- W (heat of sublimation): cohesive energy (lab-measured) 837.36 kJ/mol
- Cu (standard enthalpy of atomization at 298 K, 298 K): cohesive energy (lab-measured) 338 kJ/mol
- Fe (enthalpy of atomisation at 25 C, 298 K): cohesive energy (lab-measured) 415 kJ/mol
- Co3O4 (standard enthalpy of atomisation at 298 K, 298 K): cohesive energy (lab-measured) 3162 kJ/mol
- Sb (rhombohedral): cohesive energy (lab-measured) 259.58 kJ/mol
- Au (atomisation enthalpy at 298 K, 298 K): cohesive energy (lab-measured) 369 kJ/mol
- Sn (atomisation enthalpy at 298.15 K, 298 K): cohesive energy (lab-measured) 302.1 kJ/mol
- Kr (solid, sublimation enthalpy): cohesive energy (lab-measured) 10.68 kJ/mol
- InAs (298 K): cohesive energy (lab-measured) 604 kJ/mol
- Sm (atomisation enthalpy at 298 K, 298 K): cohesive energy (lab-measured) 207 kJ/mol
- Co (enthalpy of atomization from standard state, 298 K): cohesive energy (lab-measured) 426 kJ/mol
- P (white, atomization enthalpy at 298 K, 298 K): cohesive energy (lab-measured) 314.6 kJ/mol
- Ta (atomisation enthalpy): cohesive energy (lab-measured) 782 kJ/mol
- Ge (diamond structure): cohesive energy (lab-measured) 372 kJ/mol
- BaSe: cohesive energy (lab-measured) 800 kJ/mol
- P (standard enthalpy of atomisation, 298 K): cohesive energy (lab-measured) 315 kJ/mol
- BaCl2 (enthalpy of atomisation at 298.15 K, 298 K): cohesive energy (lab-measured) 1282 kJ/mol
- W (enthalpy of sublimation): cohesive energy (lab-measured) 851 kJ/mol
- Zr (atomization enthalpy at 298 K, 298 K): cohesive energy (lab-measured) 608.8 kJ/mol
- Fe (standard enthalpy of atomisation, not 0 K, 298 K): cohesive energy (lab-measured) 416 kJ/mol
- Eu (atomisation enthalpy at 298.15 K, 298 K): cohesive energy (lab-measured) 175.3 kJ/mol
- Y (sublimation enthalpy to atoms): cohesive energy (lab-measured) 424.7 kJ/mol
- Zr (enthalpy of atomisation at 298 K, from standard state, 298 K): cohesive energy (lab-measured) 608.8 kJ/mol
- Sm (standard enthalpy of atomization, 298 K): cohesive energy (lab-measured) 206.7 kJ/mol